Measured properties

formula	thermal conductivity (measured) [W/(m K)]
SiC (CVD material)	190
Au (wrought, 298 K)	297
Mo2B5 (approximate value, 1173 K)	27.2
Si3N4 (ceramic, hot-pressed, 983 K)	27.4
Nb2AlC (211 MAX phase, lattice part, 298 K)	10
C (graphite, highly oriented pyrolytic graphite, in the basal plane)	1700
Si3N4 (ceramic, sintered, density 3.25 g/cm3, 1273 K)	17
Ag3In2Mo15Se19 (lattice part, 300 K)	0.5
CsPbCl3	0.5
AlN (film, 134 nm film, 83% N2/Ar, interface resistance separated)	7.63
Cu0.706Zn0.294 (cartridge brass, 70/30 by weight, 600 K)	149
Bi2Te2.925Se0.075 (n-type, total, in the basal plane, 298 K)	1.65
Mo (1473 K)	91.8
Pd (373 K)	74
SiC (cubic, CVD, 1273 K)	21.3
Ti4AlN2.9 (lattice part, 1300 K)	10
SiC (beta, CVD)	146
TiB2 (ceramic, hot-pressed at 1700 °C, no additive, 1073 K)	67.3
NH4H2PO4 (tetragonal, along a, 300 K)	1.26
CaMgSi2O6 (diopside, 293 K)	4.66
Bi2Te3 (heavily doped thermoelectric material, total conductivity, 300 K)	1.51
CoGe1.5Se1.5 (skutterudite, lattice part, 298 K)	6
KH2PO4 (along c, 428 K)	1.3
Be3Al2Si6O18 (beryl, natural aquamarine, along a, 366 K)	4.36
Se (amorphous, 298 K)	0.506
Mo (2473 K)	86.2
Eu (total, at twice the Debye temperature)	10
Cr2O3 (ceramic)	7.5
Ge (Fd-3m, diamond, 293 K)	63
Si3N4 (ceramic, pressureless sintered, 473 to 1023 K)	17.2
Ti (α (hcp), 300 K)	21.9
FeSi2 (ceramic, 293 K)	12